Values from experiment

[measured] HfO2 (approximate): melting point = 2890 °C
[measured] Gd2(MoO4)3 (β): melting point = 1175 °C
[measured] RbI (Fm-3m, NaCl structure): melting point = 647 °C
[measured] Pd (freezing point, IPTS-68 scale): melting point = 1554 °C